Reported measurements

formula, source, unit cell
NaAlH4 (scheelite type), experimental, "a = 5.024 Å, c = 11.353 Å"
"Au2Bi (Fd-3m, C15 (Cu2Mg type))", experimental, a = 7.96 Å
"PdH (Fm-3m, β, NaCl type, extrapolated to stoichiometric PdH)", experimental, a = 4.11 Å
Cs3ZnI4NO3 (Pnma setting), experimental, "a = 10.114 Å, b = 11.601 Å, c = 14.29 Å"